formula, source, saturation magnetisation [T]
Y3Al1.35Fe3.65O12 (garnet), experimental, 0.0133